[lab-measured] Al (film, at 400 nm, approximate average): reflectance = 89 %
[lab-measured] Os (polycrystal, at 12398 nm): reflectance = 99 %
[lab-measured] CuSbS2 (Pnma, at 580 nm, chalcostibite, R1, natural mineral): reflectance = 36 %
[lab-measured] V2O3 (karelianite, rounded value): reflectance = 18 %
[lab-measured] NaF (at 20000 nm, polished surface): reflectance = 4 %
[lab-measured] Bi (at 700 nm, polished surface, 293 K): reflectance = 70 %
[lab-measured] Au (at 800 nm, thick layer): reflectance = 95 %
[lab-measured] MnO2 (at 600 nm, pyrolusite, minimum): reflectance = 18 %
[lab-measured] SiO2 (at 10600 nm, quartz, 298 K): reflectance = 20 %
[lab-measured] Ag (film, at 220 nm, freshly evaporated mirror coating): reflectance = 28 %
[lab-measured] PbFe4O7 (P312, at 470 nm, plumboferrite, lower of two polarisations): reflectance = 26 %
[lab-measured] InAs (at 826.6 nm, derived from ellipsometric n and k, 300 K): reflectance = 34 %
[lab-measured] Ag (film, at 220 nm, freshly evaporated mirror coating, normal incidence): reflectance = 28 %
[lab-measured] ZnFe2O4 (Fd-3m, franklinite, orange light, polished section, natural mineral): reflectance = 14 %
[lab-measured] SnO2 (at 22000 nm, cassiterite, natural crystal, in the basal plane): reflectance = 18 %
[lab-measured] FeSbS (P21/c, at 400 nm, gudmundite, R1, lower of two polarisations, natural mineral): reflectance = 45 %
[lab-measured] Pb9As4S15 (R3m, at 580 nm, gratonite, R2, polished section): reflectance = 34 %
[lab-measured] Au (film, at 10000 nm): reflectance = 99 %
[lab-measured] Cr (film, at 550 nm, electrodeposited, 100 um thick): reflectance = 70 %
[lab-measured] Fe (at 589 nm, largest of several measurements, 300 K): reflectance = 52 %
[lab-measured] RhNiAs (P4/nmm, at 650 nm, zaccariniite, Cu2Sb type, R2, natural grain): reflectance = 53 %
[lab-measured] Pb3Bi2S6 (at 700 nm, xilingolite, R1, lower of two polarised values): reflectance = 38 %
[lab-measured] Pt7Cu (Fm-3m, at 470 nm, kitagohaite, Ca7Ge type): reflectance = 63 %
[lab-measured] NiS (at 540 nm, millerite, minimum): reflectance = 53 %
[lab-measured] KFe2S3 (Cmcm, at 580 nm, rasvumite, R1, polished section): reflectance = 19 %
[lab-measured] Ag (at 1500 nm, computed from measured optical constants): reflectance = 98 %
[lab-measured] Rh (at 3000 nm, specular, Heraeus data): reflectance = 95 %
[lab-measured] Te (at 586 nm, natural mineral, mean over grains and orientations): reflectance = 63 %
[lab-measured] Tl2S (R-3, at 589 nm, carlinite, R2, higher of the bireflectance pair): reflectance = 41 %
[lab-measured] Co3S4 (Fd-3m, at 540 nm, linnaeite): reflectance = 44 %
[lab-measured] Hg3(CO3)(OH)(H2O)2 (Pbca, at 589 nm, peterbaylissite, R1, lower of two polarised values, in air): reflectance = 11 %
[lab-measured] CoS2 (at 470 nm, cattierite): reflectance = 34 %